Reported measurements

According to lab measurements, Th0.45Ce0.45Zr0.10O2 (Fm-3m, fluorite, 293 to 1473 K) has a linear thermal expansion coefficient of 11.19 10⁻⁶/K.
In the laboratory, Zr (polycrystal, α, 293 K) shows a linear thermal expansion coefficient of 5.85 10⁻⁶/K.
In the laboratory, Mg (P63/mmc, hcp (A3), along c, 600 K) shows a linear thermal expansion coefficient of 29 10⁻⁶/K.
According to lab measurements, Si (cubic, 298 to 1073 K) has a linear thermal expansion coefficient of 3.59 10⁻⁶/K.
According to lab measurements, RuO2 (tetragonal, along c, 298 K) has a linear thermal expansion coefficient of -1.36 10⁻⁶/K.
In the laboratory, NbC shows a linear thermal expansion coefficient of 6.8 10⁻⁶/K.
According to lab measurements, ZnS (F-43m, zincblende, 300 K) has a linear thermal expansion coefficient of 6.36 10⁻⁶/K.
According to lab measurements, LiAlSiO4 (β-eucryptite, approximate value, along c, 300 K) has a linear thermal expansion coefficient of -20 10⁻⁶/K.